{"formula": "Ca3Al2(SiO4)3 (Ia-3d, garnet, approximate, natural mineral)", "source": "lab-measured", "density [g/cm³]": 3.5}
{"formula": "RuP2", "source": "lab-measured", "density [g/cm³]": 6.261}
{"formula": "Ta2C (hcp)", "source": "lab-measured", "density [g/cm³]": 14.86}
{"formula": "K3Li2Nb5O15 (tungsten bronze)", "source": "lab-measured", "density [g/cm³]": 4.3}
{"formula": "MnBePO4(OH) (vayrynenite)", "source": "lab-measured", "density [g/cm³]": 3.183}
{"formula": "Zn (P63/mmc, hcp, 692.65 K)", "source": "lab-measured", "density [g/cm³]": 6.83}
{"formula": "Mn5Si5O15 (P-1, rhodonite)", "source": "lab-measured", "density [g/cm³]": 3.752}
{"formula": "Cs", "source": "lab-measured", "density [g/cm³]": 1.85}
{"formula": "Co9S8 (Fm-3m, cobalt pentlandite, natural mineral, some Fe and Ni replacing Co)", "source": "lab-measured", "density [g/cm³]": 5.22}
{"formula": "AlB12 (tetragonal)", "source": "lab-measured", "density [g/cm³]": 2.58}
{"formula": "NiSeO4 (Cmcm, powder, NiSO4 type, X-ray density, 298 K)", "source": "lab-measured", "density [g/cm³]": 4.808}
{"formula": "NaHSO4 (298 K)", "source": "lab-measured", "density [g/cm³]": 2.43}
{"formula": "WBr2O", "source": "lab-measured", "density [g/cm³]": 6.13}
{"formula": "C (P63/mmc, graphite, given as relative density)", "source": "lab-measured", "density [g/cm³]": 2.23}
{"formula": "FeSO4(H2O)7 (monoclinic, 298 K)", "source": "lab-measured", "density [g/cm³]": 1.898}
{"formula": "Na2O", "source": "lab-measured", "density [g/cm³]": 2.395}